Researchers measured Zn0.7Mn0.3Te (F-43m, zincblende) and found that its bulk modulus is 43.6 GPa.

When Mg0.6Fe0.4O (powder, magnesiowüstite, isothermal) is measured, the bulk modulus is 157 GPa.

When BeO is measured, the bulk modulus is 250 GPa.

When FeBr2 is measured, the bulk modulus is 21.7 GPa.

Researchers measured Yb2O3 (Ia-3, polycrystal, Mn2O3 type, isothermal, 298 K) and found that its bulk modulus is 143.5 GPa.

When KCl (Fm-3m, rocksalt, low-temperature limit) is measured, the bulk modulus is 19.7 GPa.

When RbF (Fm-3m, rock salt, adiabatic, 300 K) is measured, the bulk modulus is 28.02 GPa.

When SrSe (Fm-3m, NaCl type, mean cation polyhedral modulus, equals crystal's by symmetry) is measured, the bulk modulus is 43 GPa.